Values from experiment

CdTe (acceptor, A center, Ga on Cd site, for Cd vacancy-Ga complex) by measurement -> defect level above the valence band 131 meV
SiC (R3m, 15R, acceptor, hexagonal-like site, for Ga) by measurement -> defect level above the valence band 282 meV
InSb (acceptor, for Zn, 4.5 K) by measurement -> defect level above the valence band 9.86 meV
ZnSe (acceptor, N on Se site, for N) by measurement -> defect level above the valence band 110 meV
ZnO (film, wurtzite, acceptor, N concentration 2e18 cm-3, for N) by measurement -> defect level above the valence band 266 meV
Ge (acceptor, ground state, for Cu-H2 complex) by measurement -> defect level above the valence band 17.81 meV
CdS (acceptor, deeper of two levels, for P) by measurement -> defect level above the valence band 600 meV
GaN (film, acceptor, approximate, for Be) by measurement -> defect level above the valence band 250 meV
ZnSe (acceptor, approximate, for N) by measurement -> defect level above the valence band 92 meV
GaP (acceptor, approximate value, for Mn) by measurement -> defect level above the valence band 400 meV
Ge (acceptor, ionization energy, for In) by measurement -> defect level above the valence band 11.99 meV
GaAs (acceptor, on Ga site, for Cd) by measurement -> defect level above the valence band 35 meV
GaN (P63mc, wurtzite, acceptor, singly negative Zn on N site (tentative), C-band, for Zn) by measurement -> defect level above the valence band 1020 meV
Hg0.64Cd0.36Te (3.2e+16 carriers per cm³, acceptor, p-type, for Sb) by measurement -> defect level above the valence band 6 meV
GaAs (acceptor, on As site, for Si) by measurement -> defect level above the valence band 34.5 meV
SiC (6H, shallow acceptor, for B) by measurement -> defect level above the valence band 300 meV
Ga2O3 (C2/m, β, acceptor, hydrogen annealed, for hydrogen-decorated Ga vacancy) by measurement -> defect level above the valence band 42 meV
Ge (Au0 acceptor, for Au, 20 to 300 K) by measurement -> defect level above the valence band 160 meV
SiC (P63mc, 4H, acceptor, shallowest reported, for Al, 300 K) by measurement -> defect level above the valence band 200 meV
InSb (acceptor, In site, for Zn) by measurement -> defect level above the valence band 9.86 meV
CdSe (acceptor, for P) by measurement -> defect level above the valence band 120 meV
Hg0.63Cd0.37Te (film, acceptor, for Hg vacancy, 4.2 K) by measurement -> defect level above the valence band 10.6 meV
GaP (acceptor, Ga site, low concentration, for Be) by measurement -> defect level above the valence band 57 meV
GaAs (acceptor, thermal activation energy, Te-doped Bridgman sample Cu-diffused to p-type, for Cu) by measurement -> defect level above the valence band 141 meV